Task: give the experimental result for GaAs (double acceptor, first ionisation, Ga on As site, for Ga antisite).
Answer: defect level above the valence band 77 meV

Task: give the experimental result for In0.53Ga0.47As (shallow acceptor, doping 7e15 cm-3, for Cd).
Answer: defect level above the valence band 23.4 meV

Q: What defect level above the valence band has been measured for GaP (deep acceptor, Ni3+ (d7), for Ni)?
A: 500 meV.

Task: give the experimental result for GaN (film, 3e+17 carriers per cm³, acceptor, NA 9.5e19, ND 2.5e19 cm-3, for Mg).
Answer: defect level above the valence band 155 meV